Measured properties

Experiments find that La0.5Sr0.5MnO3 (tracer diffusion, oxygen-deficient (3-delta), for O, 1173 K) has a diffusion coefficient of 3e-12 cm²/s.

Experiments find that Ti0.951Mo0.049 (bcc, impurity diffusion, for Zr, 1373 K) has a diffusion coefficient of 4.51e-09 cm²/s.